Laboratory data

Experiments find that KAl3Si3O10(OH)2 (muscovite, 298 K) has a standard entropy of 288 J/(mol K). Experiments find that AgCl (298 K) has a standard entropy of 96.28 J/(mol K). Experiment gives CoCl2 (298.15 K) a standard entropy of 109.23 J/(mol K). Experiment gives Ag (cubic, 298 K) a standard entropy of 43 J/(mol K). Experiments find that Al2O3(H2O)3 (monoclinic, 298 K) has a standard entropy of 140.2 J/(mol K). Experiments find that Cr2FeO4 (298 K) has a standard entropy of 146 J/(mol K). Experiments find that ZnS (sphalerite, 298.15 K) has a standard entropy of 58.66 J/(mol K). Experiment gives CoCl2 (trigonal) a standard entropy of 109 J/(mol K). Experiment gives Ti2O3 (s-A (low-temperature), 298 K) a standard entropy of 78.78 J/(mol K). Experiment gives LiPO3 (monoclinic, 298 K) a standard entropy of 72.4 J/(mol K). Experiments find that Tl2S (298 K) has a standard entropy of 151 J/(mol K). Experiments find that K2Cr2O7 (triclinic) has a standard entropy of 291 J/(mol K). Experiments find that Pt (fcc, 298 K) has a standard entropy of 41.8 J/(mol K). Experiment gives Ca2Al2SiO7 (298 K) a standard entropy of 221.33 J/(mol K). Experiments find that Si (298 K) has a standard entropy of 18.81 J/(mol K). Experiments find that LiNO3 (trigonal) has a standard entropy of 88 J/(mol K). Experiments find that SrSO4 (celestite, 298.15 K) has a standard entropy of 117 J/(mol K). Experiment gives Bi2S3 (298 K) a standard entropy of 200.4 J/(mol K). Experiments find that PbO (298 K) has a standard entropy of 67.8 J/(mol K). Experiment gives Mn (γ) a standard entropy of 32.43 J/(mol K). Experiment gives OsO4 (yellow, 298 K) a standard entropy of 143.93 J/(mol K). Experiment gives Fe2N (orthorhombic, 298 K) a standard entropy of 101.2 J/(mol K). Experiment gives CrI3 (298 K) a standard entropy of 199.6 J/(mol K). Experiment gives NiCO3 (298.15 K) a standard entropy of 86.2 J/(mol K). Experiment gives Rh (Fm-3m, fcc, 298.15 K) a standard entropy of 31.51 J/(mol K). Experiment gives Tl2Se (tetragonal, 298 K) a standard entropy of 172 J/(mol K). Experiments find that H4SiO4 (298 K) has a standard entropy of 192 J/(mol K). Experiment gives Li (298 K) a standard entropy of 28.4 J/(mol K). Experiments find that KMnO4 (Pnma, orthorhombic, H0_2, 298 K) has a standard entropy of 171.7 J/(mol K). Experiment gives TlF (298 K) a standard entropy of 95.7 J/(mol K). Experiments find that Mn3O4 (298 K) has a standard entropy of 154 J/(mol K). Experiment gives K2B8O13 a standard entropy of 293 J/(mol K).